Laboratory data

Experiments find that C (chaoite, in air, visible light, rounded) has a reflectance of 40 %.

Experiments find that FeTe2 (at 580 nm, frohbergite) has a reflectance of 45 %.

Experiments find that SiC (at 460 nm) has a reflectance of 21 %.

Experiment gives Ni3S4 (polydymite, visible light) a reflectance of 46 %.

Experiment gives Mn (at 589 nm, vacuum-distilled Mn) a reflectance of 63 %.

Experiment gives Al (at 12000 nm) a reflectance of 98 %.

Experiments find that SiC ((0001) face, at 12000 nm, approximate) has a reflectance of 97 %.

Experiments find that Co (at 2480 nm, along c) has a reflectance of 78 %.

Experiments find that Cu9Fe8S16 (I-43m, at 700 nm, talnakhite) has a reflectance of 43 %.

Experiments find that MnS (Fm-3m, at 600 nm, alabandite, natural mineral, mean of measurements, in air) has a reflectance of 22 %.

Experiment gives Bi2Te3 (at 662 nm, tellurobismuthite) a reflectance of 65 %.

Experiments find that Ag (at 650 nm, native silver) has a reflectance of 95 %.